Experimental results

Experiment gives AlP (F-43m, zincblende, indirect, 300 K) a band gap of 2.4 eV.